Experiments find that SiO2 (trigonal, along c) has a static permittivity of 4.6.
Experiments find that Al2O3 (film, 25 nm thick film, 298 K) has a static permittivity of 8.2.
Experiment gives KBr (at 100 kHz, 298 K) a static permittivity of 4.87.
Experiments find that SrTiO3 (film, laser-deposited film, 298 K) has a static permittivity of 140.
Experiments find that Ba(Y0.5Nb0.5)O3 (ceramic, at microwave frequencies) has a static permittivity of 37.
Experiments find that Sr2PrNbO6 (ceramic, microwave frequency) has a static permittivity of 38.
Experiment gives Ta2O5 (film, reactively sputtered) a static permittivity of 20.
Experiment gives Sr4Ce2Ti7O22 (ceramic, microwave frequency) a static permittivity of 136.
Experiments find that CdTe (polished on pitch, 293 K) has a static permittivity of 10.4.
Experiment gives SnO2 (10 kHz to 10 GHz, along c, 298 K) a static permittivity of 9.
Experiment gives LiTaO3 (unclamped, along c) a static permittivity of 47.
Experiments find that BaTiO3 (tetragonal, along a, 298 K) has a static permittivity of 4100.
Experiments find that PbTiO3 (film, perovskite, RF sputtered, 2 um thick, on Pt at 500 C) has a static permittivity of 200.
Experiments find that AlN (clamped (constant strain), 33 component, along c) has a static permittivity of 10.
Experiment gives SiC (hexagonal, 300 K) a static permittivity of 10.32.
Experiment gives Ta2O5 (film, sputtered) a static permittivity of 25.
Experiment gives P (yellow, at 375 MHz, 293 K) a static permittivity of 4.1.
Experiments find that BaTiO3 (average low-frequency value, 298 K) has a static permittivity of 1200.
Experiments find that Al2SiO4F2 (topaz, along b) has a static permittivity of 6.7.
Experiments find that ZnSe (unclamped, low frequency) has a static permittivity of 9.1.
Experiments find that BeO (P63mc, wurtzite) has a static permittivity of 7.16.
Experiments find that BaTiO3 (point group 4mm, along c) has a static permittivity of 100.
Experiments find that S (polycrystal, cast, 3 to 10 GHz, 293 K) has a static permittivity of 3.4.
Experiments find that Na2WO4 (ceramic, microwave frequency, cold sintered, over 92% dense) has a static permittivity of 5.8.